Measured properties

When H2O (ice) is measured, the longitudinal speed of sound is 3.8 km/s.
When HgTe (along [110], 290 K) is measured, the longitudinal speed of sound is 2.9 km/s.
When TeO2 (along [101]) is measured, the longitudinal speed of sound is 3.6 km/s.
Researchers measured K2Ca2Mg(SO4)4(H2O)2 (polyhalite) and found that its longitudinal speed of sound is 5.3 km/s.
When PbMoO4 (along c) is measured, the longitudinal speed of sound is 3.8 km/s.
When Fe2SiO4 (isotropic average, from elastic constants, 300 K) is measured, the longitudinal speed of sound is 6.8 km/s.
When KAlSi3O8 (K-feldspar) is measured, the longitudinal speed of sound is 5.6 km/s.
Researchers measured LiTaO3 and found that its longitudinal speed of sound is 6.2 km/s.
Researchers measured LiCl (Fm-3m, rock salt, Hill average of single-crystal constants, 295 K) and found that its longitudinal speed of sound is 5.3 km/s.
Researchers measured ZnO (303 K) and found that its longitudinal speed of sound is 6.4 km/s.
When Ho is measured, the longitudinal speed of sound is 3 km/s.
Researchers measured LaFe4Sb12 (Im-3, skutterudite, 99% dense, 298 K) and found that its longitudinal speed of sound is 4.6 km/s.
Researchers measured TlCdF3 (Pm-3m, perovskite (cubic), Hill average from single-crystal constants, 298 K) and found that its longitudinal speed of sound is 3.5 km/s.
Researchers measured TeO2 (tetragonal, along c) and found that its longitudinal speed of sound is 4.3 km/s.